Experimental results

Task: give the experimental result for CdO (Fm-3m, NaCl type, 298.15 K).
Answer: heat capacity 43.639 J/(mol K)

Task: give the experimental result for PbO (litharge (red), 298 K).
Answer: heat capacity 45.77 J/(mol K)